## BPO4 (quartz type)
Measured results
density: 3.05 g/cm³

## Pb (commercial purity)
Measured results
density: 11.35 g/cm³

## CaB2O4 (I)
Measured results
density: 2.702 g/cm³

## PbTlAgAs2S5 (hatchite, calculated from X-ray cell)
Measured results
density: 5.8 g/cm³

## Th4S7
Measured results
density: 7.65 g/cm³

## KNO3 (nitre)
Measured results
density: 2.1 g/cm³

## AgCl (given as specific gravity, 293 K)
Measured results
density: 5.56 g/cm³

## SiC (moissanite)
Measured results
density: 3.17 g/cm³

## U3O8 (orthorhombic, theoretical (fully dense))
Measured results
density: 8.39 g/cm³

## NaCaB5O6(OH)6(H2O)5 (ulexite, from specific gravity)
Measured results
density: 1.95 g/cm³

## HgS (cinnabar, approximate specific gravity of mineral)
Measured results
density: 8.1 g/cm³

## Mn2B
Measured results
density: 6.9 g/cm³

## Sm2Te3
Measured results
density: 7.31 g/cm³

## Ga2O3 (hexagonal (Fe2O3 type), calculated from crystal structure)
Measured results
density: 6.44 g/cm³

## CaTiSiO5 (P21/c, titanite, from X-ray cell)
Measured results
density: 3.517 g/cm³

## ZnGa2Te4 (I-4)
Measured results
density: 5.5 g/cm³

## Sm
Measured results
density: 7.6 g/cm³

## Ba(Yb0.5Pa0.5)O3 (perovskite-type)
Measured results
density: 7.871 g/cm³

## MgSiO3 (R-3, ilmenite type, from unit cell)
Measured results
density: 3.81 g/cm³

## P (amorphous, red, average for commercial red phosphorus, almost entirely amorphous)
Measured results
density: 2.16 g/cm³

## Y2S3 (monoclinic)
Measured results
density: 3.86 g/cm³

## Y2SiO5 (C2/c)
Measured results
density: 4.54 g/cm³

## Na2SO3 (288 K)
Measured results
density: 2.633 g/cm³

## Pd (Fm-3m, fcc, 293 K)
Measured results
density: 12.02 g/cm³